Reported measurements

[experimental] ZrO2 (ceramic, 1366 K): Young's modulus = 130 GPa
[experimental] W2B5 (293 K): Young's modulus = 774.73 GPa